formula, source, heat of fusion [kcal/mol]
AgNO3, experimental, 2.99
H2Te, experimental, 0.97
Ar (face-centered cubic), experimental, 0.281
SO3 (form melting at 62.2 C), experimental, 6.09